Measured properties

Q: What spin-wave stiffness has been measured for Fe0.68Ni0.32 (293 K)?
A: 70 meV Å².

Task: give the experimental result for Fe70Ni20Zr10 (amorphous).
Answer: spin-wave stiffness 113 meV Å²

Q: What spin-wave stiffness has been measured for Fe (ground state, T = 0 coefficient D0)?
A: 314 meV Å².